composition, source, Néel temperature [K]
"V2O3 (monoclinic, approximate, coincides with first-order monoclinic-corundum transition)", measured, 150
KFeCl3 (KCdCl3 type), measured, 16
"PdMnTe (F-43m, C1_b half-Heusler)", measured, 23
PrMnO3 (upper of two transitions), measured, 91
NpPd3, measured, 53
UPt3 (small-moment antiferromagnetic phase), measured, 6
CeIn3, measured, 11
Ca3Mn2O7, measured, 120
TbMnO3 (Mn sublattice ordering), measured, 42
"MnS (Fm-3m, NaCl type)", measured, 165
"CeAs (Fm-3m, NaCl type)", measured, 7.5
"GdB4 (P4/mbm, UB4 type)", measured, 42